Researchers measured Pd (673 K) and found that its linear thermal expansion coefficient is 12.6 10⁻⁶/K.